Band gap
- Cu2BaSnSe2S2: 1.63 eV
- Ag2BaSnS4: 1.88 eV